Zr (278 K) was studied experimentally, and its resistivity equals 43.74 μΩ cm.

As measured, FeTi (Pm-3m, CsCl type, residual resistivity ratio 8, 298 K) is found to have a resistivity of 16.7 μΩ cm.

As measured, Al62Si3Cu20Co15 (decagonal quasicrystal, current along quasicrystalline direction, in the basal plane, 77 K) is found to have a resistivity of 270 μΩ cm.

W0.742Re0.258 (1273 K) was studied experimentally, and its resistivity equals 55.5 μΩ cm.

Ag (approximate, 293 K) was studied experimentally, and its resistivity equals 1.6 μΩ cm.

As measured, Cu3Sn (ε, 298 K) is found to have a resistivity of 8.93 μΩ cm.

U (ideal, residual resistivity subtracted, 150 K) was studied experimentally, and its resistivity equals 14 μΩ cm.

As measured, Cd (291 K) is found to have a resistivity of 7.59 μΩ cm.

Cd (P63/mmc, hcp, 293 K) was studied experimentally, and its resistivity equals 6.99 μΩ cm.

As measured, Fe (thermocouple wire) is found to have a resistivity of 10 μΩ cm.

As measured, Au (tempered, 298 K) is found to have a resistivity of 2.2 μΩ cm.

TaSi2 (film, co-sputtered, annealed at ≤1000 C) was studied experimentally, and its resistivity equals 50 μΩ cm.

Mo (Im-3m, bcc, 2273 K) was studied experimentally, and its resistivity equals 61 μΩ cm.

As measured, K (293 K) is found to have a resistivity of 7.116 μΩ cm.

Tb was studied experimentally, and its resistivity equals 112 μΩ cm.

As measured, TiN (film, lowest value over N/Ti ratio, film on Si) is found to have a resistivity of 30 μΩ cm.